{"formula": "PbCO3 (cerussite)", "source": "measured", "unit cell": "a = 6.13 Å, b = 8.48 Å, c = 5.17 Å"}
{"formula": "Mn0.5Zn0.5Fe2O4 (Fd-3m, spinel)", "source": "measured", "unit cell": "a = 8.484 Å"}